NH4Ga(SO4)2(H2O)12 (alum) by measurement -> elastic constant C11 23.95 GPa
CsF (300 K) by measurement -> elastic constant C11 50.8 GPa
Mg (P63/mmc, hcp, adiabatic, 300 K) by measurement -> elastic constant C11 59.4 GPa
Ni (fcc) by measurement -> elastic constant C11 261.2 GPa
Na (extrapolated to 0 K, 0 K) by measurement -> elastic constant C11 8.6 GPa
Ag0.948Al0.052 (294 K) by measurement -> elastic constant C11 122.88 GPa
Fe (Im-3m, bcc, 873 K) by measurement -> elastic constant C11 186.7 GPa
W (Im-3m, bcc, 298 K) by measurement -> elastic constant C11 501 GPa
SrTiO3 (cubic) by measurement -> elastic constant C11 318.1 GPa
Gd3Sc2Ga3O12 (Ia-3d, garnet) by measurement -> elastic constant C11 269 GPa
PrB6 (200 K) by measurement -> elastic constant C11 471 GPa
As (trigonal, 298 K) by measurement -> elastic constant C11 130 GPa
Cr (Im-3m, bcc, adiabatic, 298 K) by measurement -> elastic constant C11 350 GPa
LiIO3 (α, constant electric field) by measurement -> elastic constant C11 82.5 GPa
Al2O3 (R-3c, corundum, 298 K) by measurement -> elastic constant C11 498 GPa